Band gap
- Tl2Ge2Se5: 2.0 eV
- Nb3Se5Cl7: 1.49 eV